Rb3Ta2AsS11
Gap: 2.21 eV

Rb0.25WO3
Gap: 0 eV